Experimental results

composition, source, hyperfine field [kOe]
"Fe (Fe-57 nucleus; field negative, for Fe)", lab-measured, 330
"Bi0.1Ca2.9Fe3.55V1.45O12 (Ia-3d, ceramic, garnet, tetrahedral site, for Fe, 298 K)", lab-measured, 373
"Fe0.85Al0.15 (distribution of fields, for Fe)", lab-measured, 300
"Sm2Fe17N2.6 (weighted average over sites, for Fe, 85 K)", lab-measured, 353
"AlNi3 (at dilute 57Fe from 57Co doped in the host, for Fe, 4.2 K)", lab-measured, 227
"Fe (dilute Te-125 impurity in Fe, intermediate-field site associated with one vacancy, implanted I-125 source, for Te, 4.2 K)", lab-measured, 550
"UAs (Fm-3m, NaCl type, As site, magnetically ordered, using U field from moment scaling, for As, 0.1 to 1 K)", lab-measured, 68
"Gd2Fe17H3 (for Gd, 4.2 K)", lab-measured, 164
"Fe0.91C0.09 (martensite, Fe in carbon-rich ordered clusters, for Fe, 77 K)", lab-measured, 278
"Fe4N (face-centre Fe_B site, second of two subsites, for Fe, 298 K)", lab-measured, 219
"SnCo2O4 (magnetically ordered state, below 44 K, for Sn)", lab-measured, 80
"Fe0.95C0.05 (martensite, Fe next-nearest neighbour to octahedral C, for Fe)", lab-measured, 349
"FeOOH (α (goethite), extrapolated to 0 K, for Fe, 0 K)", lab-measured, 510
"FeS (powder, troilite, in Vengerovo H5 chondrite, for Fe, 295 K)", lab-measured, 312
"Pr2Fe17 (18h12 site, for Fe, 85 K)", lab-measured, 266
"LaFeO3 (distorted perovskite, extrapolated to 0 K, for Fe, 0 K)", lab-measured, 564